## Mn (cubic)
Experimental results
Néel temperature: 100 K

## Tm (hcp)
Experimental results
Néel temperature: 55 K

## MnF2 (tetragonal)
Experimental results
Néel temperature: 68 K

## KNiF3 (cubic)
Experimental results
Néel temperature: 246.4 K

## BaV10O15 (Pbca)
Experimental results
Néel temperature: 40 K

## CrVO4
Experimental results
Néel temperature: 51 K

## FeGe2 (approximate)
Experimental results
Néel temperature: 270 K

## HoMn2 (Fd-3m, C15)
Experimental results
Néel temperature: 20 K

## MnTe
Experimental results
Néel temperature: 306 K

## Tb (P63/mmc, hcp, paramagnetic to helical)
Experimental results
Néel temperature: 230 K

## La2Cu3(NO3)12(H2O)24
Experimental results
Néel temperature: 0.089 K

## FePS3 (from 2D Ising fit of magnetic Bragg intensity)
Experimental results
Néel temperature: 117.52 K

## CoCl2(H2O)2 (approximate)
Experimental results
Néel temperature: 17.5 K

## Cu3Mn2Al (Fd-3m, cubic)
Experimental results
Néel temperature: 873 K

## FePSe3
Experimental results
Néel temperature: 112 K

## CoCO3 (R-3c, doped with about 0.1% Fe, 0.01% Mn, 0.01% Ni)
Experimental results
Néel temperature: 17.1 K